Experimental results

Ca0.65La0.35Ti0.65Ga0.35O3 (ceramic, microwave) was studied experimentally, and its static permittivity equals 47.

As measured, Cu2O (at 5 K or lower, 5 K) is found to have a static permittivity of 7.5.

As measured, Ta2O5 (film, at 100 kHz, crystalline, a-axis oriented, annealed at 750 C) is found to have a static permittivity of 51.7.

As measured, LiB3O5 (Pna21, at 1 kHz, approximate, loss 0.05, along y, 298 K) is found to have a static permittivity of 7.